composition & method & activation energy of diffusion [eV] \\
\hline
GaAs (film, effective value, Be-doped (1e20 cm-3) non-stoichiometric As-rich low-temperature-grown GaAs, for As) & experiment & 2.6 \\
Nb (self-diffusion, for Nb) & experiment & 4.2 \\
Cu (at 0.85-0.99 of melting point, for Pt) & experiment & 2.4 \\
Zn (dilute, for Hg, along c, 533 to 685 K) & experiment & 0.86 \\
Ge (for P, 873 to 1173 K) & experiment & 2.5 \\
Al (lattice diffusion, for Mn) & experiment & 2.2 \\
Au (mono-vacancy contribution, from analysis of several experimental data sets, for Au) & experiment & 1.8 \\
Si (Ge powder source, for Ge) & experiment & 5.3 \\
Fe2O3 (high-temperature linear region, approximate value, for Rn) & experiment & 1.7 \\
NbC0.868 (for Nb) & experiment & 6.1 \\
Si (for Al, 1392 to 1663 K) & experiment & 3.4 \\
Nb (for Nb) & experiment & 4.2 \\